V (bcc, for H) was studied experimentally, and its activation energy of diffusion equals 0.05 eV.

Al (for Mg) was studied experimentally, and its activation energy of diffusion equals 1.2 eV.

NiO (volume diffusion, for Ni) was studied experimentally, and its activation energy of diffusion equals 2.6 eV.

Hf (P63/mmc, α (hcp), for Hf) was studied experimentally, and its activation energy of diffusion equals 3.6 eV.

As measured, Si (interstitial Fe, for Fe, 273 to 1343 K) is found to have an activation energy of diffusion of 0.66 eV.

Si (steady state intrinsic diffusion, for B) was studied experimentally, and its activation energy of diffusion equals 3.5 eV.

NiO (for Ni, 1028 to 1973 K) was studied experimentally, and its activation energy of diffusion equals 2.5 eV.

ZrClH0.5 (motion on T and O sublattices, higher temperatures, approximate, for H) was studied experimentally, and its activation energy of diffusion equals 0.42 eV.

As measured, W (for W) is found to have an activation energy of diffusion of 5.8 eV.

As measured, Ag (Fm-3m, fcc, lattice self-diffusion, for Ag) is found to have an activation energy of diffusion of 1.8 eV.

As measured, Si (approximate average, moderate doping, for P, 1223 to 1473 K) is found to have an activation energy of diffusion of 3.7 eV.

As measured, Si (amorphous, deuterium, for D) is found to have an activation energy of diffusion of 1.5 eV.

PbSe (film, sample A, for H, 294 to 369 K) was studied experimentally, and its activation energy of diffusion equals 0.4 eV.

As measured, GaAs (film, GaAs limit of GaAs/AlAs interdiffusion, As-rich anneal, for Al, 1123 to 1373 K) is found to have an activation energy of diffusion of 4.3 eV.

Ge (low dopant concentration, for B) was studied experimentally, and its activation energy of diffusion equals 4.5 eV.

As measured, Mg17Al12 (interdiffusion, for Al) is found to have an activation energy of diffusion of 1.2 eV.

TiO2 (P42/mnm, rutile, for O, 980 to 1220 K) was studied experimentally, and its activation energy of diffusion equals 3.2 eV.

As measured, Si (transient-enhanced diffusion during rapid thermal annealing of implants, not equilibrium, for P) is found to have an activation energy of diffusion of 2.2 eV.

Si (for P, 1323 to 1623 K) was studied experimentally, and its activation energy of diffusion equals 3.7 eV.

Si (intrinsic, ion implant predeposition, for As) was studied experimentally, and its activation energy of diffusion equals 4.1 eV.

As measured, PdH0.64 (α', above 230 K, for H) is found to have an activation energy of diffusion of 0.21 eV.

Si (intrinsic diffusion, for As) was studied experimentally, and its activation energy of diffusion equals 4 eV.

InP (interstitial, for Ag) was studied experimentally, and its activation energy of diffusion equals 0.59 eV.

As measured, Nb (for H) is found to have an activation energy of diffusion of 0.11 eV.